Experimental results

compound, source, shear modulus [GPa]
Cr2GeC (211 MAX phase), lab-measured, 80
Pt0.798Ir0.202 (673 K), lab-measured, 78
"ReO3 (cubic, Hill average from single-crystal elastic constants, 300 K)", lab-measured, 110
"Pd (wire, 273 K)", lab-measured, 51
"Mn (α, complex cubic)", lab-measured, 78
"Na (low reliability, 90 K)", lab-measured, 3.4
W (1473 K), lab-measured, 134
Al (approximate or average value), lab-measured, 26